Reported measurements

ZrO2 (P21/c, at 589 nm, baddeleyite, greatest principal value) was studied experimentally, and its refractive index equals 2.243.
CaSO4(H2O)2 (at 589 nm, gypsum, least principal value) was studied experimentally, and its refractive index equals 1.519.